Values from experiment

[measured] PbS: unit cell = a = 5.936 Å
[measured] Ir3Si (U3Si type): unit cell = c = 7.954 Å
[measured] Li3BN2 (α, tetragonal): unit cell = a = 4.644 Å, c = 5.259 Å
[measured] EuB5.93C0.07: unit cell = a = 4.176 Å
[measured] ZnCr2Se4 (Fd-3m, spinel): unit cell = a = 10.497 Å
[measured] HgS (F-43m, zinc blende, 298 K): unit cell = a = 5.851 Å
[measured] Rb2LiCrF6 (R-3m, 12L elpasolite, Cs2NaCrF6 type): unit cell = a = 5.865 Å, c = 28.61 Å
[measured] Zn0.97Co0.02In0.01O (P63mc, film, wurtzite, nominal composition, sprayed nanofilm): unit cell = c = 5.18 Å
[measured] (Mg0.55Ni0.45)2(Ge0.45Si0.55)O4 (Fd-3m, spinel): unit cell = a = 8.137 Å
[measured] Fe(NH3)6I2 (Fm-3m, K2PtCl6 type (J1_1)): unit cell = a = 10.99 Å
[measured] HYSiO4 (tombarthite): unit cell = a = 7.12 Å, b = 7.29 Å, c = 6.71 Å
[measured] BaSiO3 (orthorhombic): unit cell = c = 12.442 Å
[measured] UW4C4 (P4/m): unit cell = a = 8.327 Å, c = 3.136 Å
[measured] BaMo0.5Ni0.5O3 (perovskite, cubic or pseudocubic cell): unit cell = a = 4.022 Å
[measured] Mn5Si5O15 (vittingeite): unit cell = a = 6.698 Å, b = 7.62 Å, c = 11.847 Å
[measured] Li3Sb (P63/mmc, α, Na3As type, high-temperature phase, above 923 K): unit cell = a = 4.71 Å, c = 8.326 Å